{"formula": "Al2O3 (polycrystal, α, commercial FP fibre)", "source": "measured", "density [g/cm³]": 3.95}
{"formula": "Li2C2 (Immm, orthorhombic)", "source": "measured", "density [g/cm³]": 1.3}
{"formula": "Hg2NOH (powder)", "source": "measured", "density [g/cm³]": 8.52}
{"formula": "NiSO4(H2O)6 (P41212, α, 303 K)", "source": "measured", "density [g/cm³]": 2.08}
{"formula": "H2SeO3 (P212121, orthorhombic)", "source": "measured", "density [g/cm³]": 3.004}
{"formula": "SiO2 (amorphous, fused silica, approximate value, 293 K)", "source": "measured", "density [g/cm³]": 2.2}
{"formula": "SiO2 (fibrous silica, orthorhombic, 293 K)", "source": "measured", "density [g/cm³]": 1.98}
{"formula": "BiOCl (described as amorphous, 288 K)", "source": "measured", "density [g/cm³]": 7.72}